Another example is SrCdSnSe₄, with a band gap of 1.54 eV.

$E_g$(CdBr₂) = 4.5 eV.